Measured properties

compound & method & effective paramagnetic moment [μB] \\
\hline
Gd5Pd2 (for Gd) & experiment & 7.6 \\
Pr (for Pr) & experiment & 3.5 \\
Ho2Se3 (for Ho) & experiment & 11 \\
Co0.2Mg0.8Al2O4 (Fd-3m, spinel, quenched from 1100 C, for Co) & experiment & 4.3 \\
(NH4)2Cu(SO4)2(H2O)6 (for Cu, 300 K) & experiment & 1.9 \\
Dy0.33Ho0.33Er0.33Ni (Pnma, polycrystal, FeB type, per formula unit, averaged over Dy, Ho and Er; fit 150-300 K) & experiment & 12 \\
Fe0.830Al0.170 (for Fe, 1350 to 1500 K) & experiment & 3.3 \\
PrIr4P9Ge3 (Im-3, filled skutterudite, for Pr) & experiment & 3.2 \\
TbB4 (P4/mbm, UB4 type, for Tb) & experiment & 9.3 \\
KRuF6 (BaGeF6 type, for Ru) & experiment & 3.5 \\
Cr2Te3 (ceramic, for Cr) & experiment & 3.8 \\
Co0.0314Mg0.9686O (powder, rock-salt, high-surface-area powder outgassed at 800 C, temperature-independent term subtracted, for Co, 77 to 373 K) & experiment & 5.1 \\
YbCo2Zn19.62Cu0.38 (for Yb, along [111], 100 to 300 K) & experiment & 4.5 \\
KMnF5 (powder, Curie law, 90-295 K, for Mn) & experiment & 3.7 \\
CsAgAlF6 (for Ag) & experiment & 1.3 \\
NpBe13 (Fm-3c, polycrystal, NaZn13 type, Curie-Weiss fit above 70 K, for Np, 70 to 300 K) & experiment & 2.8 \\